Experimental results

SmBa2Cu3O7 (polycrystal, Sm sublattice) | lab-measured | Néel temperature 0.61 K
CrAs (Pnma, MnP type, double helix magnetic order) | lab-measured | Néel temperature 250 K
CaMnBi2 (P4/nmm) | lab-measured | Néel temperature 290 K
Er (c-axis moment oscillation below this temperature) | lab-measured | Néel temperature 80 K
GdAlO3 | lab-measured | Néel temperature 3.88 K
CeRh2Si2 (ThCr2Si2 type) | lab-measured | Néel temperature 35 K
Tm (P63/mmc, hcp, sinusoidal antiferromagnet, ferrimagnetic at 4 K) | lab-measured | Néel temperature 56 K
CrSe (P63/mmc, powder, NiAs type, approximate) | lab-measured | Néel temperature 280 K
FeF2 (rutile) | lab-measured | Néel temperature 78 K
Tm (P63/mmc, hcp) | lab-measured | Néel temperature 57 K
Pt2MnGa | lab-measured | Néel temperature 75 K
Er (onset of longitudinal wave order) | lab-measured | Néel temperature 85 K
CsCoBr3 | lab-measured | Néel temperature 28.3 K
CsCrI3 | lab-measured | Néel temperature 27 K
CuCrS2 (R-3m, rhombohedral, phase II, Cu atoms ordered on half of tetrahedral sites) | lab-measured | Néel temperature 36 K
Ce (c-axis antiferromagnetic) | lab-measured | Néel temperature 12.5 K